TiO2 (Pbca, brookite, for Ti-O) | experimental | bond length 1.87 Å
Mn0.92NiGeIn0.08 (for Ge-Ni, 298 K) | experimental | bond length 2.36 Å
Cu2P2O7 (β, mean over all PO4 tetrahedra, for P-O) | experimental | bond length 1.52 Å
K2NbOF5 (four shorter Nb-F bonds, for Nb-F) | experimental | bond length 1.84 Å
Sr (Im-3m, γ, bcc, high-temperature phase, stable above 878 K, for Sr-Sr) | experimental | bond length 4.22 Å
KH2AsO4 (for O-H) | experimental | bond length 1.06 Å
Mg6MnO8 (for Mn-O) | experimental | bond length 1.928 Å
AgF2 (Pbca, for Ag-F) | experimental | bond length 2.09 Å
NiAsS (P213, gersdorffite, for As-S) | experimental | bond length 2.299 Å
Ni2P2O7 (α, mean over all PO4 tetrahedra, for P-O) | experimental | bond length 1.55 Å
CsMgCl3 (mean M-X distance, for Mg-Cl) | experimental | bond length 2.496 Å
KCr3O8 (mean of 10 K-O, for K-O) | experimental | bond length 2.99 Å
NaNd(PO3)4 (P21/c, monoclinic, average, 8-coordinate Nd, for Nd-O) | experimental | bond length 2.45 Å
Na3V2(PO4)2F3 (Cmcm, orthorhombic Amam, V-F(2) bond, for V-F, 298 K) | experimental | bond length 1.981 Å
UAl4 (body-centered orthorhombic, for U-Al) | experimental | bond length 3.02 Å
P (orthorhombic, for P-P, 298 K) | experimental | bond length 2.224 Å